Laboratory data

- PuCl3: density (experimental) 5.6 g/cm³
- MgSO3(H2O)6 (R3, trigonal): density (experimental) 1.7 g/cm³
- SrSn0.75Pb2.25 (Pm-3m, Cu3Au type, X-ray density): density (experimental) 8.8 g/cm³
- Pt0.949Ir0.051 (293 K): density (experimental) 22 g/cm³
- Bi (trigonal, 298 K): density (experimental) 9.8 g/cm³
- Br (orthorhombic, 123 K): density (experimental) 4 g/cm³
- CuPbAsO4OH (Pnma, duftite): density (experimental) 6.4 g/cm³
- SiO2 (C2/c, coesite, natural): density (experimental) 2.9 g/cm³